{"formula": "Ca3Fe4(AsO4)4(OH)6(H2O)3 (at 589 nm, arseniosiderite)", "source": "lab-measured", "refractive index": 1.898}
{"formula": "Na4CaAl12(PO4)8(OH)18(H2O)6 (at 589 nm, wardite, natural crystal, Montebras, along c)", "source": "lab-measured", "refractive index": 1.595}
{"formula": "SiO2 (at 589 nm, low cristobalite, tetragonal, in the basal plane)", "source": "lab-measured", "refractive index": 1.487}
{"formula": "Ir (at 193.7 nm)", "source": "lab-measured", "refractive index": 0.94}
{"formula": "TiO2 (P42/mnm, powder, rutile, pigment average, visible)", "source": "lab-measured", "refractive index": 2.76}
{"formula": "Na2Ca(SO4)2(H2O)1.5 (P21/m, at 589 nm, antofagastaite, least principal value)", "source": "lab-measured", "refractive index": 1.489}
{"formula": "AgGaSe2 (at 5300 nm, in the basal plane, 293 K)", "source": "lab-measured", "refractive index": 2.61}
{"formula": "FeSi2 (film, at 590.4 nm, β, orthorhombic, epitaxial on Si)", "source": "lab-measured", "refractive index": 3.998}
{"formula": "Co (at 633 nm)", "source": "lab-measured", "refractive index": 2.2126}
{"formula": "CuUO4(H2O)2 (at 589 nm, vandenbrandeite, natural material, middle principal value)", "source": "lab-measured", "refractive index": 1.792}
{"formula": "SiO2 (amorphous, film, optical range, approximate)", "source": "lab-measured", "refractive index": 1.45}
{"formula": "Na4Ca(PO3)6 (at 589 nm, middle principal value)", "source": "lab-measured", "refractive index": 1.564}
{"formula": "FeWO4 (at 589 nm, ferberite, middle principal value)", "source": "lab-measured", "refractive index": 2.305}
{"formula": "NaAlCO3(OH)2 (at 589 nm, greatest principal value)", "source": "lab-measured", "refractive index": 1.596}
{"formula": "Li(N2H5)BeF4 (at 644 nm, least principal value)", "source": "lab-measured", "refractive index": 1.3985}
{"formula": "Si3N4 (at 589 nm)", "source": "lab-measured", "refractive index": 2.017}
{"formula": "Mn4Mg(AsO4)2(OH)4(H2O)4 (at 589 nm, akrochordite)", "source": "lab-measured", "refractive index": 1.676}
{"formula": "TlBr0.42I0.58 (at 630 nm, KRS-5)", "source": "lab-measured", "refractive index": 2.6}
{"formula": "K2PtCl6 (at 577 nm, 298 K)", "source": "lab-measured", "refractive index": 1.827}
{"formula": "Na2Ni(SO4)2(H2O)4 (at 589 nm, nickelblödite, middle principal value)", "source": "lab-measured", "refractive index": 1.518}
{"formula": "ZnO (film, at 550 nm, substrate at 303 K)", "source": "lab-measured", "refractive index": 2.1}
{"formula": "Mg2Al4Si5O18 (at 589 nm, β-cordierite (orthorhombic), Fe-free, greatest principal value)", "source": "lab-measured", "refractive index": 1.541}
{"formula": "ZnS (at 625 nm, uniaxial crystal, in the basal plane)", "source": "lab-measured", "refractive index": 2.354}
{"formula": "MnCO3 (at 589 nm, in the basal plane)", "source": "lab-measured", "refractive index": 1.82}
{"formula": "Ca(UO2)2(AsO4)2(H2O)8 (at 589 nm, greatest principal value)", "source": "lab-measured", "refractive index": 1.572}
{"formula": "K2Ca(CO3)2 (at 589 nm, fairchildite, along c)", "source": "lab-measured", "refractive index": 1.498}
{"formula": "LiB3O5 (at 1100 nm, least principal value)", "source": "lab-measured", "refractive index": 1.5643}
{"formula": "C (amorphous, film, at 632 nm, diamond-like carbon, laser-ablated from graphite, 248 nm, 1.4e8 W/cm2, 15-27% sp2)", "source": "lab-measured", "refractive index": 2.55}
{"formula": "Na4CeTiPSi7O22(H2O)5 (at 589 nm, laplandite, orthorhombic)", "source": "lab-measured", "refractive index": 1.584}
{"formula": "Zn(PO3)2 (amorphous, at 546.06 nm, melt-quenched glass)", "source": "lab-measured", "refractive index": 1.526}
{"formula": "Bi12GeO20 (film, polycrystalline sputtered film)", "source": "lab-measured", "refractive index": 2.6}
{"formula": "RbTiOAsO4 (at 632.8 nm, greatest principal value, 293 K)", "source": "lab-measured", "refractive index": 1.9185}